- Sn (Fd-3m, α, diamond, approximate value, 300 K): hole mobility (experimental) 0.24 m²/(V s)
- Ge (photoexcited holes under room-temperature background radiation, Cu-doped, donors 1.9e11, acceptors 2.7e13 cm-3, Hall, 4 K): hole mobility (experimental) 158 m²/(V s)
- Ge (lattice mobility, 298 K): hole mobility (experimental) 0.18 m²/(V s)
- PbSe (Fm-3m, NaCl type, 77 K): hole mobility (experimental) 3 m²/(V s)